Measured properties

composition	hole mobility (experimental) [cm²/(V s)]
Cd0.85Zn0.15Te (F-43m, zincblende, 300 K)	120
InAs (F-43m, zincblende, high purity, 300 K)	200
PbS (Fm-3m, NaCl type)	400
InSb (approximate, 298 K)	850
PbTe (5.6e+17 carriers per cm³, p-type, Ag-doped, Hall, 77 K)	430
Ge (p-type, Ga-doped, 297 K Hall coefficient 3310 cm3/C, Hall, 77 K)	21300
Cu2GeS3 (3e+17 carriers per cm³, 298 K)	360
Ba7.97Ga15.95Sn30.05 (I-43m, 1.4e+20 carriers per cm³, type-VIII clathrate, p-type, Hall, 300 K)	6.28
HgTe (20 K)	100
Cu2O (1e+16 carriers per cm³, p-type, Hall)	30
Cu1.8S (cubic digenite, 673 K)	1.7
Cu2CdSnS4 (film, p-type, sulfurized, Hall)	3.2
In0.53Ga0.47As (low-field)	300
GaSb (film, undoped p-type, MOVPE layer on GaAs, Hall, 77 K)	4300
InSb (zincblende, 300 K)	1000
PbSe (Fm-3m, rock-salt, high-purity, 300 K)	1500
Hg0.786Cd0.214Te (6e+14 carriers per cm³, n-type sample, intrinsic holes from multicarrier analysis, Hall, 100 K)	500
Mg2Sn (Hall, 100 K)	2900
Si (1e+16 carriers per cm³, p-type, carriers is acceptor density, 300 K)	420
GaAs (doping 1e17 cm-3, drift, 300 K)	220
Si (film, 1e+15 carriers per cm³, MBE epitaxial layer doped with about 1e18 cm-3 Er, compensated, trap-dominated conduction, approximate typical value, Hall, 298 K)	25
Si (2.9e+16 carriers per cm³, minority carriers, n-type Czochralski, dopant-compensated; carrier density is of electrons)	243
CuGaS2 (4e+17 carriers per cm³, p-type, annealed under S or Se overpressure)	15
S (orthorhombic, approximate; perpendicular to (111) plane, drift, 298 K)	10